Measured properties

[experimental] CdS (P63mc, wurtzite): electronic permittivity = 5.3